## Ag0.49Au0.51 (4f7/2, for Au)
Measured results
core-level binding energy: 83.9 eV